Laboratory data

Experiment gives SiO2 (amorphous, film, deposited oxide, at 1 MHz) a static permittivity of 3.54.
Experiment gives SbSI (K33 at constant stress, along polar axis, low frequency, 295 K) a static permittivity of 1360.
Experiment gives Pb0.5Ba0.5Nb2O6 (ceramic) a static permittivity of 1205.
Experiments find that BaSO4 (barite, at about 100 MHz, along b) has a static permittivity of 12.2.